Measured properties

Fe3Sn (P63/mmc, Ni3Sn type, high-temperature phase) by measurement -> unit cell a = 5.46 Å